{"formula": "Cu (fcc)", "source": "experimental", "vacancy formation energy [eV]": 1.3}
{"formula": "PbTe (Te-rich p-type, charged Pb vacancy, for Pb)", "source": "experimental", "vacancy formation energy [eV]": 0.32}
{"formula": "Ge (neutral vacancy, approximate, for Ge)", "source": "experimental", "vacancy formation energy [eV]": 2.2}
{"formula": "Ag (Fm-3m, fcc, monovacancy, from mono- and divacancy analysis of self-diffusion)", "source": "experimental", "vacancy formation energy [eV]": 1.1}
{"formula": "Au (fcc)", "source": "experimental", "vacancy formation energy [eV]": 0.94}
{"formula": "Mo (bcc, for Mo)", "source": "experimental", "vacancy formation energy [eV]": 3.2}
{"formula": "Cu (approximate value)", "source": "experimental", "vacancy formation energy [eV]": 1.2}
{"formula": "Ni76.5Al23.5 (effective formation enthalpy, vacancies mainly on Ni sublattice, for Ni)", "source": "experimental", "vacancy formation energy [eV]": 2}
{"formula": "Ta (monovacancy formation enthalpy)", "source": "experimental", "vacancy formation energy [eV]": 2.8}
{"formula": "AuCd (Pm-3m, CsCl type)", "source": "experimental", "vacancy formation energy [eV]": 0.4}
{"formula": "Mo (bcc)", "source": "experimental", "vacancy formation energy [eV]": 3}
{"formula": "Mg (P63/mmc, hcp, one of two values listed)", "source": "experimental", "vacancy formation energy [eV]": 0.79}